{"formula": "HgTe (cubic, 290 K)", "source": "measured", "elastic constant C44 [GPa]": 20}
{"formula": "RbBr (Fm-3m, rocksalt)", "source": "measured", "elastic constant C44 [GPa]": 3.8}